Forbidden gap
- CeRh3B2: 0 eV
- Rh7B3: 0 eV
- BiRh: 0 eV
- LaRhSn: 0 eV